compound & method & unit cell \\
\hline
Fe25(PO4)14(OH)24 (P43212, lipscombite) & experiment & a = 14.96 Å, c = 12.74 Å \\
Ta2O5 (β-orthorhombic (low-temperature)) & experiment & c = 3.88 Å \\
LaRhSn (P-62m, powder, ZrNiAl type) & experiment & a = 7.48 Å, c = 4.22 Å \\
Li4Ti5O12 (Fd-3m, spinel) & experiment & a = 8.36 Å \\
Ti2GaN (MAX phase) & experiment & a = 3 Å, c = 13.3 Å \\
TaC (Fm-3m, B1 (NaCl), MC_x) & experiment & a = 4.46 Å \\
In2.8Pb4Bi3.2Se13 & experiment & a = 22.07 Å, b = 27.42 Å, c = 4.13 Å \\
GdN (Fm-3m, B1) & experiment & a = 4.99 Å \\